{"formula": "Mg1.7Fe0.22SiH0.16O4 (Fd-3m, ringwoodite, hydrous, about 1 wt% H2O; VRH average, 298 K)", "source": "measured", "shear modulus [GPa]": 103}
{"formula": "PbTe (polycrystal, cubic, isotropic average from single-crystal data, 293 K)", "source": "measured", "shear modulus [GPa]": 22}
{"formula": "Nd (isotropic aggregate, extrapolated to 0 K, averaged literature data, 0 K)", "source": "measured", "shear modulus [GPa]": 15.2}
{"formula": "Fe (α, 293 K)", "source": "measured", "shear modulus [GPa]": 82}
{"formula": "MgAl2O4 (500 K)", "source": "measured", "shear modulus [GPa]": 106}
{"formula": "Pt (300 K)", "source": "measured", "shear modulus [GPa]": 59}
{"formula": "CsCdBr3 (P63/mmc, G44 = G55, approximate)", "source": "measured", "shear modulus [GPa]": 4.5}
{"formula": "C60 (3D-polymerized fullerite, ultrahard, quenched after synthesis at 13 GPa and 1770 K)", "source": "measured", "shear modulus [GPa]": 250}